Reported measurements

- BaTiO3 (ceramic, poled, short-circuit, nu31 (strain along polar axis), derived from measured elastic constants, in the basal plane): Poisson's ratio (experimental) 0.3325
- CuZn (adiabatic, Hill average of single-crystal elastic constants, 298 K): Poisson's ratio (experimental) 0.356